Experimental results

InP (film, 5.7e+15 carriers per cm³, undoped epitaxial layer, 4000 G, Hall, 300 K) was studied experimentally, and its electron mobility equals 4950 cm²/(V s).
GaAs (chromium-compensated) was studied experimentally, and its electron mobility equals 2500 cm²/(V s).
GaAs (2.4e+17 carriers per cm³, n-type, Bridgman-grown, mainly silicon contaminated, 78 K) was studied experimentally, and its electron mobility equals 3700 cm²/(V s).
ZnO (P63mc, film, 1.5e+18 carriers per cm³, wurtzite, MBE film on c-sapphire, no buffer, n-type, Hall) was studied experimentally, and its electron mobility equals 39 cm²/(V s).
In0.507Ga0.493P (film, epitaxial on GaAs, slightly mismatched, Hall, 80 K) was studied experimentally, and its electron mobility equals 13400 cm²/(V s).
Hg0.8Cd0.2Te (n-type, approximate, 77 K) was studied experimentally, and its electron mobility equals 200000 cm²/(V s).
As measured, Sn (Fd-3m, α) is found to have an electron mobility of 1600 cm²/(V s).
GaN (film, 1.6e+17 carriers per cm³, n-type, HVPE film on sapphire, Hall, 300 K) was studied experimentally, and its electron mobility equals 485 cm²/(V s).
GaAs (relatively pure, 300 K) was studied experimentally, and its electron mobility equals 8000 cm²/(V s).
ZnO (P63mc, film, 4.6e+20 carriers per cm³, wurtzite, Al-doped, polycrystalline, sputtered on polymer substrate, Hall) was studied experimentally, and its electron mobility equals 7.3 cm²/(V s).
In2O3 (film, 4.7e+20 carriers per cm³, no dopant listed, thermally evaporated) was studied experimentally, and its electron mobility equals 74 cm²/(V s).
As measured, In2O3 (film, 7e+20 carriers per cm³, Sn-doped, rf-sputtered at 550 C) is found to have an electron mobility of 38 cm²/(V s).
As measured, Si (Fd-3m, diamond, drift, 300 K) is found to have an electron mobility of 1450 cm²/(V s).
As measured, C (Fd-3m, diamond, drift, 298 K) is found to have an electron mobility of 2400 cm²/(V s).
GaAs (electrons in the Gamma valley, low field, approximate) was studied experimentally, and its electron mobility equals 8000 cm²/(V s).
As measured, CdS (typical bulk value, 298 K) is found to have an electron mobility of 350 cm²/(V s).
GaAs (4.3e+16 carriers per cm³, n-type, Bridgman-grown, mainly silicon contaminated, 78 K) was studied experimentally, and its electron mobility equals 7850 cm²/(V s).
Hg0.795Cd0.205Te (1.7e+14 carriers per cm³, n-type, 77 K) was studied experimentally, and its electron mobility equals 142000 cm²/(V s).
As measured, AlSb (highest experimental value, Hall, 77 K) is found to have an electron mobility of 700 cm²/(V s).
As measured, AlSb (purest material available, drift, 300 K) is found to have an electron mobility of 200 cm²/(V s).
As measured, CrTe2 is found to have an electron mobility of 12 cm²/(V s).
As measured, GaN (bulk, not 2DEG) is found to have an electron mobility of 1000 cm²/(V s).
As measured, InAs (approximate, depends on doping and preparation) is found to have an electron mobility of 33000 cm²/(V s).
As measured, C (monolayer, graphene, epitaxial on V-doped 6H-SiC(0001), sheet density 8e12 cm-2, approximate, Hall, 298 K) is found to have an electron mobility of 1000 cm²/(V s).